- Na2S (in hydrogen, for S, 693 to 1073 K): activation energy of diffusion (experimental) 1.77 eV
- CdSe (cadmium pressure 0.1 atm, for Se, 973 to 1273 K): activation energy of diffusion (experimental) 4.43 eV
- Pt (for Pt): activation energy of diffusion (experimental) 2.9 eV
- Ag (fcc, self-diffusion, for Ag): activation energy of diffusion (experimental) 1.76 eV
- LiGa (β, 50 atom% Li, vacancy mechanism, for Li): activation energy of diffusion (experimental) 0.11 eV
- Cu (impurity diffusion, for Au): activation energy of diffusion (experimental) 2.2 eV
- InAs (for Zn): activation energy of diffusion (experimental) 1 eV
- Au (fcc, substitutional He, vacancy mechanism, for He): activation energy of diffusion (experimental) 1.7 eV
- Ce0.9Gd0.1O1.95 (fluorite, for O): activation energy of diffusion (experimental) 0.9 eV
- Cd (anisotropic, for Cd): activation energy of diffusion (experimental) 0.83 eV
- SiO2 (amorphous, self-diffusion in fused silica, for O, 1198 to 1498 K): activation energy of diffusion (experimental) 3.1 eV
- Cu2S (mobile Cu+ ions, superionic conductor, for Cu): activation energy of diffusion (experimental) 0.19 eV
- Al (fcc, dilute limit, for H): activation energy of diffusion (experimental) 0.39 eV
- InSb (for Se, 653 to 773 K): activation energy of diffusion (experimental) 1.87 eV
- Si (interstitial diffusion, intrinsic Si, for Ti, 1223 to 1473 K): activation energy of diffusion (experimental) 1.79 eV
- Fe (Im-3m, bcc, for N): activation energy of diffusion (experimental) 0.79357 eV
- Ni0.97S (for S, in the basal plane, 1073 to 1153 K): activation energy of diffusion (experimental) 3.79 eV
- TiAl (self-diffusion, for Ti): activation energy of diffusion (experimental) 2.59 eV
- SiO2 (amorphous, film, B2O3 vapor source, O2+N2 ambient, for B): activation energy of diffusion (experimental) 2.38 eV
- NaCl (for Ca): activation energy of diffusion (experimental) 0.851 eV
- ZnTe (slow component, for Li, 673 to 973 K): activation energy of diffusion (experimental) 1.22 eV
- Ag (for Ag): activation energy of diffusion (experimental) 1.9739 eV
- Ge (for P): activation energy of diffusion (experimental) 2.69 eV
- KCl (for Li, 773 to 1003 K): activation energy of diffusion (experimental) 1.52 eV
- Fe (Fm-3m, γ, for C): activation energy of diffusion (experimental) 1.4717 eV
- UO2.06 (constant composition, oxygen excess, for O): activation energy of diffusion (experimental) 1.3 eV
- Ag2SO4 (polycrystal, α, for Ag, 703 to 923 K): activation energy of diffusion (experimental) 1.1492 eV
- Al2O3 (for O): activation energy of diffusion (experimental) 6.5914 eV
- Ni (fcc, for Ni): activation energy of diffusion (experimental) 2.89 eV
- GaAs (for Al, 1123 to 1373 K): activation energy of diffusion (experimental) 4.3 eV
- InP (for In): activation energy of diffusion (experimental) 3.82 eV
- SiC (P63mc, 6H, for Al, 2173 to 2573 K): activation energy of diffusion (experimental) 6.1 eV